Measured properties

- In0.53Ga0.47As (F-43m, zincblende, 77 K): electron mobility (experimental) 70000 cm²/(V s)
- PbI2 (300 K): electron mobility (experimental) 8 cm²/(V s)
- CdTe (F-43m, zincblende): electron mobility (experimental) 1100 cm²/(V s)
- SiC (P63mc, film, 2.5e+19 carriers per cm³, 4H, n-type, N-doped epilayer, Hall): electron mobility (experimental) 45 cm²/(V s)
- Al0.13Ga0.87As (film, 3.5e+15 carriers per cm³, LPE, approximate, 75 K): electron mobility (experimental) 2300 cm²/(V s)
- Pb0.89Sn0.11Te0.89Se0.11 (n-type, Sb-doped, about 4E19 cm-3 electrons, Hall, 298 K): electron mobility (experimental) 251 cm²/(V s)
- Ge (impurity concentration 1e14 cm-3, 300 K): electron mobility (experimental) 3600 cm²/(V s)
- SiC (4H, donor density 1e16 cm-3, along c, 300 K): electron mobility (experimental) 800 cm²/(V s)
- Ge (typical value, low doping, 300 K): electron mobility (experimental) 3900 cm²/(V s)
- In0.486Ga0.514P (film, epitaxial on GaAs, slightly anisotropic transport, Hall, 80 K): electron mobility (experimental) 15770 cm²/(V s)
- GaSb (guide value, pure material, 300 K): electron mobility (experimental) 4000 cm²/(V s)
- Ga0.69Al0.31Sb (polycrystal, n-type, Te-doped, apparent mobility, Hall, 300 K): electron mobility (experimental) 176 cm²/(V s)
- FeS2 (cubic): electron mobility (experimental) 200 cm²/(V s)
- Hg3In2Te6 (F-43m, 2.8e+13 carriers per cm³, defect zincblende, n-type, Hall, 298 K): electron mobility (experimental) 460 cm²/(V s)
- GaAs (1.9e+18 carriers per cm³, n-type, as-grown, Hall): electron mobility (experimental) 2167 cm²/(V s)
- BP ((111) face, n-type, (111) crystal): electron mobility (experimental) 36.5 cm²/(V s)
- Ga0.09In0.91As (polycrystal, 2.8e+16 carriers per cm³, as-grown, Hall, 300 K): electron mobility (experimental) 16174 cm²/(V s)
- GaAs (1e+15 carriers per cm³, n-type, undoped, grown by liquid epitaxy, 77 K): electron mobility (experimental) 25000 cm²/(V s)
- AgCl (approximate, ± 70, Hall, 89 K): electron mobility (experimental) 370 cm²/(V s)
- InP (zincblende, 300 K): electron mobility (experimental) 4500 cm²/(V s)
- InP (1.6e+15 carriers per cm³, n-type, Fe-doped, partly compensated, LEC-grown, Hall, 77 K): electron mobility (experimental) 23500 cm²/(V s)
- AlSb (impurity concentration 1e14 cm-3, 300 K): electron mobility (experimental) 180 cm²/(V s)
- InAs (5e+16 carriers per cm³, n-type, Sn-doped whisker): electron mobility (experimental) 18000 cm²/(V s)
- BaTiO3 (film, 1e+15 carriers per cm³, n-type, ink-jet printed film on Si wafer, Hall, 298 K): electron mobility (experimental) 0.001 cm²/(V s)